Measured properties

Q: What superconducting temperature has been measured for Hg (solid, approximate, resistance drop near this temperature)?
A: 4.2 K.

Task: give the experimental result for Pb0.5Cu0.5SrLaCuO5 (P4/mmm, ceramic, (Pb/Cu)-1201, zero resistivity, furnace-cooled in oxygen, nominal Pb0.6Cu0.5).
Answer: superconducting temperature 25 K

Task: give the experimental result for Nb0.525N0.475 (nitrided wire).
Answer: superconducting temperature 16 K

Task: give the experimental result for Nb3Au (Pm-3n, A15, highest among annealed samples).
Answer: superconducting temperature 11.1 K

Task: give the experimental result for La1.7Ca0.3CuO4 (polycrystal, 50% resistive transition, zero field).
Answer: superconducting temperature 15 K

Q: What superconducting temperature has been measured for HgBa2Ca2Cu3O8 (oxygen content 8+δ)?
A: 133 K.

Q: What superconducting temperature has been measured for Bi1.6Pb0.4Sr2Ca2Cu3O10 (2223)?
A: 110 K.

Q: What superconducting temperature has been measured for YBa2Cu3O7 (film, laser-deposited on SrTiO3)?
A: 88.6 K.

Task: give the experimental result for Nb3Ge (Pm-3n, polycrystal, A15, approximate, CVD sample).
Answer: superconducting temperature 21 K

Q: What superconducting temperature has been measured for YBa2Cu3O7 (perovskite-related orthorhombic, oxygen deficient)?
A: 93 K.

Q: What superconducting temperature has been measured for W2C (L'_3)?
A: 2.74 K.

Task: give the experimental result for V3Si.
Answer: superconducting temperature 18 K

Task: give the experimental result for (V0.9Mn0.1)3Si (Pm-3n, Cr3Si type).
Answer: superconducting temperature 11.9 K

Q: What superconducting temperature has been measured for Ta0.08Nb0.08Hf0.28Zr0.28Ti0.28?
A: 4.59 K.

Q: What superconducting temperature has been measured for Mo6Se8?
A: 6.3 K.

Q: What superconducting temperature has been measured for LaN?
A: 1.35 K.

Task: give the experimental result for NbN0.92 (cubic).
Answer: superconducting temperature 16.3 K

Q: What superconducting temperature has been measured for Bi2Sr2CaCu2O8.19 (maximum Tc versus oxygen content, composition approximate)?
A: 95 K.

Task: give the experimental result for Zn (zero field, SRD1000 reference sample).
Answer: superconducting temperature 0.85 K

Task: give the experimental result for VN (Fm-3m, B1).
Answer: superconducting temperature 8.5 K

Q: What superconducting temperature has been measured for Ba2Lu0.5Y0.5Cu3O7 (orthorhombic 1-2-3 perovskite, transition midpoint; oxygen content printed as 6+x, O7 nominal)?
A: 92 K.

Task: give the experimental result for Ir2Y.
Answer: superconducting temperature 2.18 K

Task: give the experimental result for Y0.2La0.2Sm0.2Dy0.2Er0.2Ba2Cu3O7 (polycrystal, oxygen content 7-δ, nominal composition).
Answer: superconducting temperature 92 K

Q: What superconducting temperature has been measured for LaFeAsO0.88F0.12?
A: 26 K.